Pb2Ge(SeO3)4 is characterized by a band gap of about 4.1 eV.

For Ta2Ge, the band gap is zero.

The band gap in Cd4GeS6 amounts to 2.52 eV.

Take the band gap of Co2Ge3Te3 to be around 0.77 eV.